Experimental results

As measured, BaN2O2(H2O)4 (298 K) is found to have a density of 2.742 g/cm³.

FePO4 (P3121, α, trigonal, average of several determinations, 298 K) was studied experimentally, and its density equals 3.05 g/cm³.